Values from experiment

compound & method & unit cell \\
\hline
GdGa (TlI type, Amma setting) & experiment & b = 4.341 Å, c = 11.02 Å \\
Mo50Ni50 (δ) & experiment & a = 9.108 Å, b = 9.108 Å, c = 8.852 Å \\
BaCd (cubic) & experiment & a = 4.207 Å \\
PbSnS2 (teallite) & experiment & b = 4.28 Å, c = 11.35 Å \\
NdOs4As12 (Im-3, filled skutterudite) & experiment & a = 8.539 Å \\
(CaO)4(Fe2O3)10 (R-3c, hexagonal R-3c) & experiment & a = 6 Å, c = 62.3 Å \\
BAs & experiment & a = 4.777 Å \\
RbDy2Cl7 (orthorhombic) & experiment & a = 12.881 Å, b = 6.935 Å, c = 12.672 Å \\
NiSb (P63/mmc, NiAs type, 298 K) & experiment & a = 3.933 Å, c = 5.135 Å \\
GdCu4Ag (F-43m, powder, AuBe5 type) & experiment & a = 7.163 Å \\
La9.67Si4.5Al1.5O25.75 (P-3, ceramic, apatite, 298 K) & experiment & a = 9.733 Å, c = 7.235 Å \\
CrN (Fm-3m, film, B1-NaCl, polycrystalline film under compressive residual stress) & experiment & a = 4.18 Å \\
Cs11O3Rb2 (II, orthorhombic, Rb/Cs ratio not determined analytically, 183 K) & experiment & a = 20.28 Å, b = 12.25 Å, c = 9.023 Å \\
AgF2 (powder, orthorhombic) & experiment & a = 5.813 Å, b = 5.529 Å, c = 5.073 Å \\
AuPb2BiTe2S3 (buckhornite) & experiment & c = 9.322 Å \\
ZrGe2 (ZrSi2 type (C49)) & experiment & a = 3.789 Å, b = 14.975 Å, c = 3.761 Å \\